Measured properties

By experiment, one obtains for S (β, monoclinic) a melting point of 119.3 °C. By experiment, one obtains for SnF2 a melting point of 219.5 °C. By experiment, one obtains for InI3 (monoclinic) a melting point of 210 °C. By experiment, one obtains for Cr3Si (Pm-3n, A15) a melting point of 1730 °C. By experiment, one obtains for Er2Ge2O7 (α) a melting point of 1875 °C. By experiment, one obtains for NaPO3 (sodium polyphosphate (NaPO3)n) a melting point of 619 °C. Measurements on Na2HPO4(H2O)12 (incongruent (peritectic)) yield a melting point of 35 °C. By experiment, one obtains for GeSb2Te4 a melting point of 614 °C. By experiment, one obtains for NiB a melting point of 1035 °C. By experiment, one obtains for S (α, rhombic) a melting point of 113 °C. By experiment, one obtains for S (β) a melting point of 115 °C. Measurements on SnO2 yield a melting point of 1927 °C. By experiment, one obtains for Mg2Si a melting point of 1100 °C. By experiment, one obtains for Te (at 0.18 Torr) a melting point of 450 °C. Measurements on FeB (Pnma, B27 type) yield a melting point of 1590 °C. By experiment, one obtains for SrCl2(KCl)2 a melting point of 597 °C. By experiment, one obtains for Lu2Pb4Se7 (incongruent) a melting point of 950 °C. By experiment, one obtains for BaAl2Si2O8 (celsian, monoclinic) a melting point of 1725 °C. Measurements on Ag2SO4 (P63mc, high-temperature hexagonal) yield a melting point of 660 °C. By experiment, one obtains for CoAl (Pm-3m, B2) a melting point of 1648 °C. Measurements on SeOCl2 yield a melting point of 8.6 °C. By experiment, one obtains for KN3 (I4/mcm, tetragonal) a melting point of 350 °C. Measurements on K (cubic) yield a melting point of 63.65 °C. By experiment, one obtains for Ca12Al14O33 (α (mayenite), cubic) a melting point of 1455 °C.